Reported measurements

Al (polycrystal, drawn rod) by measurement -> Poisson's ratio 0.343
B4C (ceramic, hot pressed, minor secondary phases, porosity below 0.1%) by measurement -> Poisson's ratio 0.17
Bi2Te2.7Se0.3 (polycrystal) by measurement -> Poisson's ratio 0.265
BeO (ceramic, α, 99.5% pure, density 2.90 g/cm3) by measurement -> Poisson's ratio 0.26
Al by measurement -> Poisson's ratio 0.339
Al2O3 (ceramic, α, transparent, 99.9% pure) by measurement -> Poisson's ratio 0.205
PbSe (300 K) by measurement -> Poisson's ratio 0.29
MgO (ceramic, dense, fine-grained) by measurement -> Poisson's ratio 0.23
Fe (polycrystal) by measurement -> Poisson's ratio 0.279
Fe (α, bcc, tension along [100], derived from measured elastic constants, along [100], 298 K) by measurement -> Poisson's ratio 0.37
Ni (polycrystal, commercially pure nickel, grade Ni200, 299 K) by measurement -> Poisson's ratio 0.29
TiC by measurement -> Poisson's ratio 0.187
Ti3AlC2 (polycrystal, hot pressed, contains 4.2 wt% TiC) by measurement -> Poisson's ratio 0.145
Ti (P63/mmc, α hcp) by measurement -> Poisson's ratio 0.32
LiNbO3 (R3c) by measurement -> Poisson's ratio 0.25
Cu (298 K) by measurement -> Poisson's ratio 0.32
Be (polycrystal, hot isostatic pressed, grade I-70H) by measurement -> Poisson's ratio 0.1
CaCO3 (R-3c, calcite, Hill average from measured single-crystal stiffnesses, 298 K) by measurement -> Poisson's ratio 0.314
Be (hcp) by measurement -> Poisson's ratio 0.024
Si3N4 (ceramic, commercial dense grade N400) by measurement -> Poisson's ratio 0.24
Cr (Im-3m, polycrystal, bcc) by measurement -> Poisson's ratio 0.213
Al2O3 (hexagonal) by measurement -> Poisson's ratio 0.23
Tb (polycrystal, 298 K) by measurement -> Poisson's ratio 0.26
Ag (polycrystal, hard-drawn wire, from E/2n - 1 assuming isotropy) by measurement -> Poisson's ratio 0.381
SiC (ceramic, α, 1% voids, 3.177 g/cm3) by measurement -> Poisson's ratio 0.16
YbB6 (equals c12/(c11+c12), not polycrystal average, along [100], 200 K) by measurement -> Poisson's ratio 0.195
Cu (Fm-3m, fcc, approximate) by measurement -> Poisson's ratio 0.33
SiC (P63mc, 6H) by measurement -> Poisson's ratio 0.17
Si (between [110] and [-110], along [110], 296 K) by measurement -> Poisson's ratio 0.064
NiTi (from cubic elastic compliances, -s12/s11, along [100]) by measurement -> Poisson's ratio 0.44
SmS (Fm-3m, NaCl type, along [100]) by measurement -> Poisson's ratio 0.086
ZrB2 (ceramic, hot-pressed, transverse direction, some anisotropy, 298 K) by measurement -> Poisson's ratio 0.11